Q: What formation enthalpy has been measured for CoS1.333 (298 K)?
A: -28.6 kcal/mol.

Task: give the experimental result for CoSn (298 K).
Answer: formation enthalpy -7 kcal/mol

Q: What formation enthalpy has been measured for Mg7Si8O22(OH)2 (298 K)?
A: -2889.6 kcal/mol.

Q: What formation enthalpy has been measured for PtHg4?
A: -9.1 kcal/mol.

Task: give the experimental result for UO2 (298 K).
Answer: formation enthalpy -259.2 kcal/mol

Task: give the experimental result for Ni3Al (Pm-3m, L1_2).
Answer: formation enthalpy -37.5 kcal/mol

Task: give the experimental result for NaAlSi2O6(H2O) (analcime, 298 K).
Answer: formation enthalpy -786.3 kcal/mol

Task: give the experimental result for Na2SiO3(H2O)5 (298 K).
Answer: formation enthalpy -728.6 kcal/mol

Q: What formation enthalpy has been measured for BaI2(H2O)7 (298 K)?
A: -640.1 kcal/mol.

Task: give the experimental result for FeAl3 (298 K).
Answer: formation enthalpy -27 kcal/mol

Q: What formation enthalpy has been measured for Fe0.947O (298.15 K)?
A: -63.7 kcal/mol.

Task: give the experimental result for SO3 (asbestos-like, stable).
Answer: formation enthalpy -106 kcal/mol

Task: give the experimental result for Ag2O (Pn-3m, Cu2O type, 298 K).
Answer: formation enthalpy -7.3 kcal/mol

Task: give the experimental result for SiC (α, hexagonal, 298 K).
Answer: formation enthalpy -17.1 kcal/mol

Q: What formation enthalpy has been measured for Nd3S4 (298 K)?
A: -388 kcal/mol.

Task: give the experimental result for ZrS2 (298 K).
Answer: formation enthalpy -135.3 kcal/mol

Task: give the experimental result for Na2B4O7 (crystalline, 298 K).
Answer: formation enthalpy -786.6 kcal/mol

Task: give the experimental result for Fe4N (α, 298 K).
Answer: formation enthalpy -2.65 kcal/mol

Q: What formation enthalpy has been measured for TaSi2 (approximate value)?
A: -28 kcal/mol.

Q: What formation enthalpy has been measured for Mg5Al2Si3O10(OH)8 (14-Å clinochlore, 298 K)?
A: -2117 kcal/mol.

Q: What formation enthalpy has been measured for UO3 (δ, cubic, 298 K)?
A: -291.5 kcal/mol.

Task: give the experimental result for AgCl (298 K).
Answer: formation enthalpy -29.2 kcal/mol

Q: What formation enthalpy has been measured for MoO2 (298 K)?
A: -132.5 kcal/mol.

Task: give the experimental result for RhO (298 K).
Answer: formation enthalpy -22 kcal/mol